Values from experiment

composition, source, unit cell
"Zr0.7Fe0.3V1.7Mo0.3O7 (Pa-3, ceramic, cubic, refined in 1x1x1 cubic cell, 298 K)", experimental, a = 8.737 Å
Zn3(PO4)2(H2O)4 (hopeite), experimental, "a = 10.594 Å, b = 18.333 Å, c = 5.029 Å"
"KCl (Fm-3m, sylvine)", experimental, a = 6.285 Å
"Cr2Ge2Te6 (trigonal, 293 K)", experimental, "a = 6.827 Å, c = 20.562 Å"
"K2GeF6 (Fm-3m, cubic)", experimental, a = 8.357 Å
La2GeS5 (monoclinic), experimental, a = 7.893 Å
"Al2Ca (Fd-3m, C15 (Cu2Mg type))", experimental, a = 8.04 Å
Zn3N2 (cubic), experimental, a = 9.74 Å
RbH2AsO4 (298 K), experimental, "a = 7.793 Å, c = 7.467 Å"
CeC2 (C11 type), experimental, "a = 3.88 Å, c = 6.49 Å"
RbEuGeS4 (monoclinic), experimental, "a = 6.498 Å, b = 6.689 Å, c = 8.964 Å"
"YOF (Fm-3m, β, fluorite type)", experimental, a = 5.363 Å
TeO2 (tellurite), experimental, "a = 5.59 Å, c = 5.5 Å"
Al7O3(BO3)(SiO4)3 (dumortierite), experimental, "a = 11.79 Å, b = 20.209 Å, c = 4.702 Å"
SrNH (rocksalt-based), experimental, a = 5.45 Å
"GdB5O9 (I41/acd, α, tetragonal)", experimental, "a = 8.238 Å, c = 33.638 Å"